Reported measurements

compound & method & melting point [°C] \\
\hline
InAs (F-43m, zincblende, under 0.33 atm pressure) & experiment & 943 \\
Fe3O4 (Fd-3m, magnetite) & experiment & 1594 \\
ThB6 & experiment & 2450 \\
Hg2Cl2 & experiment & 539 \\
BaCO3K2CO3 & experiment & 800 \\
KAlSi2O6 (leucite) & experiment & 1680 \\
TeF6 & experiment & -37.6 \\
LaFeO3 & experiment & 1888 \\
AgGaTe2 (I-42d, chalcopyrite) & experiment & 705 \\
Ga2O3 (C2/m, β) & experiment & 1807 \\
Pt (approximate) & experiment & 1755 \\
TiFe (incongruent, peritectic) & experiment & 1317 \\
GaN3Cl2 & experiment & 210 \\
AgF2 (α) & experiment & 690 \\
Li22Si5 (incongruent, peritectic) & experiment & 628 \\
Cu2S (chalcocite) & experiment & 1130 \\
LuCl3 & experiment & 925 \\
KF(H2O)4 & experiment & 19 \\
Na7Zr6F31 & experiment & 525 \\
MgAl2O4 (ceramic, 99.8% pure) & experiment & 2135 \\
Nd(BrO3)3(H2O)9 (hexagonal) & experiment & 66.7 \\
LiTm(SO4)2 (incongruent) & experiment & 608 \\
Au (International Temperature Scale of 1948) & experiment & 1063 \\
Cu2O (nonstoichiometric Cu2-xO) & experiment & 1242 \\
Cs3VOCl5 & experiment & 509 \\
Cs3ZrF7 & experiment & 784 \\
La2Ti2O7 & experiment & 1790 \\
SnI4 & experiment & 143.5 \\
SOCl2 & experiment & -101 \\
KTl (incongruent, peritectic) & experiment & 268 \\
Al6Si2O13 (incongruent) & experiment & 1810 \\
CaHfO3 (approximate) & experiment & 2470 \\